Ir3La
Band-gap energy: 0 eV

IrLaSi2
Band-gap energy: 0 eV

iridium trisilicide
Band-gap energy: 0 eV

LaIrSi3
Band-gap energy: 0 eV